formula, source, hyperfine field [T]
"Fe (α (bcc), residual α-Fe in hydrogen-loaded sample, for Fe, 4.2 K)", measured, 33.8
"FeGe (P213, cubic B20, for Fe, 274 K)", measured, 2.2